Reported measurements

formula, source, refractive index
"MgAl2O4 (Fd-3m, at 589 nm, spinel, natural red gem, Cr-coloured)", experimental, 1.72
"Pb2CO3Cl2 (phosgenite, orange light, relative to air, along c)", experimental, 2.14
"CaCO3 (R-3c, at 1041.7 nm, calcite, along c, 291 K)", experimental, 1.4798
"BaCl2 (at 589 nm, α, monoclinic, middle principal value)", experimental, 1.7367
"AlAs (F-43m, at 500 nm, zincblende)", experimental, 3.3
"Fe2(SO4)3(H2O)10 (at 589 nm, quenstedtite, least principal value)", experimental, 1.547
"LiYF4 (I41/a, at 1060 nm, scheelite, Nd-doped laser crystal, in the basal plane)", experimental, 1.4481
"Se (film, evaporated film)", experimental, 2.4
"KAlSi3O8 (at 589 nm, orthoclase, mean index, moonstone variety)", experimental, 1.53
PbCl2 (at 589 nm), experimental, 2.22
"CeO2 (film, optical coating)", experimental, 2.2
"BaAl2Si3O10(H2O)4 (at 671 nm, edingtonite, greatest principal value)", experimental, 1.5511
"Al (film, at 400 nm, evaporated in ultrahigh vacuum, unoxidized, composite data, 298 K)", experimental, 0.49
"Al2O3 (R-3c, at 671 nm, sapphire, in the basal plane)", experimental, 1.7643
"FeAl2(SO4)4(H2O)22 (P2/m, at 589 nm, halotrichite, greatest principal value)", experimental, 1.49
"SiO2 (at 1541.4 nm, hexagonal, in the basal plane, 291 K)", experimental, 1.5278
GaAs, experimental, 3.47
"W (at 579 nm, body-centered cubic)", experimental, 2.76
"CaFe0.476Mg0.524(CO3)2 (R-3, at 589 nm, ankerite, in the basal plane)", experimental, 1.728
"Cr5Si3 (film, at 210.1 nm, polycrystalline film)", experimental, 1.311
"K3Cu(CN)4 (at 589 nm, in the basal plane)", experimental, 1.5215
"SiO2 (at 331126 nm, quartz, in the basal plane, 298 K)", experimental, 2.1076
"CaSO4(H2O)2 (at 589 nm, monoclinic, least principal value, 298 K)", experimental, 1.5207
"ZnO (P63mc, at 400 nm, wurtzite, along c)", experimental, 2.23